According to lab measurements, K2O (crIII, 298.15 K) has a heat capacity of 72 J/(mol K).
According to lab measurements, Nd (c.p.h., >99.78% Nd, 298.15 K) has a heat capacity of 28 J/(mol K).
In the laboratory, Zn (293 K) shows a heat capacity of 26 J/(mol K).
In the laboratory, B2S3 (298 K) shows a heat capacity of 112 J/(mol K).
According to lab measurements, U (293 K) has a heat capacity of 27 J/(mol K).
In the laboratory, Ge (Fd-3m, diamond, 293 K) shows a heat capacity of 22 J/(mol K).
According to lab measurements, Ce (298 K) has a heat capacity of 26 J/(mol K).
In the laboratory, Pb2O3 (298 K) shows a heat capacity of 108 J/(mol K).
In the laboratory, Ni2P (298 K) shows a heat capacity of 65 J/(mol K).
In the laboratory, KAlSi3O8 (adularia, 298 K) shows a heat capacity of 190 J/(mol K).
In the laboratory, BaTiO3 (ceramic, 295 K) shows a heat capacity of 101 J/(mol K).
According to lab measurements, Ta2O5 (β, 298 K) has a heat capacity of 135 J/(mol K).
According to lab measurements, CdGeAs2 has a heat capacity of 96 J/(mol K).
According to lab measurements, Cu (298.15 K) has a heat capacity of 24 J/(mol K).
In the laboratory, KAsO3 (mean over range, previously fused, 290 to 372 K) shows a heat capacity of 106 J/(mol K).
In the laboratory, Ni (film, electrodeposited, bright bath, mean over range, 273 to 367 K) shows a heat capacity of 27 J/(mol K).
According to lab measurements, Os (hcp, 273 K) has a heat capacity of 25 J/(mol K).
In the laboratory, CaCO3 shows a heat capacity of 80 J/(mol K).
According to lab measurements, Ru (P63/mmc, hcp) has a heat capacity of 24 J/(mol K).
According to lab measurements, CaMg(CO3)2 (R-3, dolomite, 298 K) has a heat capacity of 158 J/(mol K).
In the laboratory, U3O8 (alpha, 298 K) shows a heat capacity of 238 J/(mol K).
According to lab measurements, W (mean over the range, 273 to 373 K) has a heat capacity of 24 J/(mol K).
In the laboratory, Au (300 K) shows a heat capacity of 26 J/(mol K).
According to lab measurements, W (mean over the temperature range, 273 to 373 K) has a heat capacity of 26 J/(mol K).